Measured properties

Nb3Al (Pm-3n, A15, for Nb-Nb) was studied experimentally, and its bond length equals 2.59 Å.
LiNH2 (tetragonal, longer of two inequivalent N-H bonds, for N-H) was studied experimentally, and its bond length equals 0.986 Å.
As measured, YBa2Cu3O6 (tetragonal, Cu1-O1 bond, for Cu-O) is found to have a bond length of 1.8 Å.
Yb (for Yb-Yb, 298 K) was studied experimentally, and its bond length equals 3.878 Å.
As measured, Au (fcc, for Au-Au) is found to have a bond length of 2.882 Å.
As measured, Dy5.53Y1.47CoI12 (R-3, metal site shared by Dy and Y, for Co-Dy, 293 K) is found to have a bond length of 2.6653 Å.
As measured, MgCe (Pm-3m, CsCl type, for Mg-Ce) is found to have a bond length of 3.38 Å.
As measured, Mg2SiO4 (Pnma, forsterite, mean of SiO4 tetrahedron, for Si-O) is found to have a bond length of 1.63 Å.